Experimental results

## AgBr (Fm-3m, at 436 nm, rock-salt)
Measured results
refractive index: 2.363

## KCa4FSi8O20(H2O)8 (apophyllite, Tl light, optically negative sample, in the basal plane)
Measured results
refractive index: 1.5448

## Cr2O3 (R-3c, at 671 nm, eskolaite, mean refractive index)
Measured results
refractive index: 2.5

## NH4NO3 (Pmmn, at 668 nm, orthorhombic, stable -18 to 32 C, middle principal value)
Measured results
refractive index: 1.605

## Ba0.7Sr0.3TiO3 (film, at 400 nm, on MgO-buffered Si)
Measured results
refractive index: 2.3917

## S (at 671 nm, orthorhombic, middle principal value, 293 K)
Measured results
refractive index: 2.0171

## Rb2GeF6 (at 589 nm, middle principal value)
Measured results
refractive index: 1.3961

## Ge (at 476.8 nm)
Measured results
refractive index: 4.18